Laboratory data

Q: What ordered moment has been measured for CeIn3 (for Ce)?
A: 0.6 μB.

Q: What ordered moment has been measured for FeSn2 (tetragonal, for Fe)?
A: 1.6 μB.

Task: give the experimental result for Fe2.25Mn0.75Si (B site, for Fe).
Answer: ordered moment 2.3 μB

Task: give the experimental result for TbAlGa (P6/mmm, AlB2 type, for Tb).
Answer: ordered moment 6.7 μB

Task: give the experimental result for Fe0.5Co0.5 (approximate value, independent of composition, for Co).
Answer: ordered moment 1.7 μB

Q: What ordered moment has been measured for GaCMn3 (for Mn)?
A: 1.4 μB.

Q: What ordered moment has been measured for FePd3 (Pm-3m, Cu3Au type, atomically ordered, for Fe)?
A: 3.1 μB.

Task: give the experimental result for Dy2Fe3Si5 (for Dy, 1.5 K).
Answer: ordered moment 7 μB